- FeO(OH) (powder, goethite (α), particle size 2000 A): Néel temperature (measured) 365 K
- Gd2Sn2O7 (Fd-3m, pyrochlore): Néel temperature (measured) 1 K